Experimental results

VCl2 (P-3m1, triangular) | lab-measured | magnetic order antiferromagnetic
CeRu2Ge2 | lab-measured | magnetic order ferromagnetic
Ho3Fe5O12 (garnet) | lab-measured | magnetic order ferrimagnetic
Cr5S6 (P-31c, helical; ferrimagnetic at higher temperature) | lab-measured | magnetic order antiferromagnetic